Experimental results

By experiment, one obtains for GaN (hexagonal) a breakdown field of 3.3 MV/cm.
Measurements on SiO2 (amorphous, film, deposited film, N2O flow 200 sccm, at 1 mA/cm2) yield a breakdown field of 6.8 MV/cm.
By experiment, one obtains for Ga2O3 a breakdown field of 3.8 MV/cm.
Measurements on NaCl (average of several sources, depends on thickness and test geometry, 298 K) yield a breakdown field of 1.6 MV/cm.
Measurements on SiO2 (amorphous, film, thin film) yield a breakdown field of 11 MV/cm.
By experiment, one obtains for Y2O3 (film, reactively sputtered, 100-200 nm thick) a breakdown field of 3.6 MV/cm.
By experiment, one obtains for Y2O3 (film, approximate, solution-processed, annealed at 400 C, 35-40 nm thick) a breakdown field of 3.5 MV/cm.
By experiment, one obtains for Si3N4 (amorphous, film, deposited at 50-400 C, contains hydrogen (N-H 8-10%)) a breakdown field of 6 MV/cm.
By experiment, one obtains for TiO2 (ceramic, 293 K) a breakdown field of 0.04 MV/cm.
Measurements on SiO2 (amorphous, film, oxygen-implanted surface oxide, unannealed) yield a breakdown field of 5.1 MV/cm.
By experiment, one obtains for SiO2 (amorphous, film) a breakdown field of 10 MV/cm.
Measurements on Gd2O3 (film, at 5 mA/cm2, grown at low temperature (100 C) on n-GaN, polycrystalline) yield a breakdown field of 3 MV/cm.